Reported measurements

| compound | solid solubility [per cm³], measured |
|---|---|
| Si (maximum, for Sb, 1373 to 1573 K) | 5e+19 |
| Si (for Pt, 973 K) | 1.9e+14 |
| Si (equilibrium, for As, 1373 K) | 2e+21 |
| SiC (solubility limit, for Sn) | 1e+16 |
| SiC (introduced during growth, for B, 2773 K) | 3.6e+20 |
| Si (maximum, for P) | 1.3e+21 |
| SiC (P63mc, 6H, maximum, above 2500 C, for Sc) | 3.2e+17 |
| InP (for Co, 883 K) | 3.5e+15 |
| Ge (maximum, for He, 1210 K) | 6.5e+12 |
| Ge (maximum, for Li, 1098 K) | 7.5e+18 |
| Si (maximum, for Na) | 9e+18 |
| SiC (growth on (0001) face, for Al, 2573 K) | 1.1e+21 |